Values from experiment

composition & method & superconducting temperature [K] \\
\hline
Sc17.1Zr17.1Nb17.1Ta17.1Rh15.8Pd15.8 (Pm-3m, CsCl type) & experiment & 6.4 \\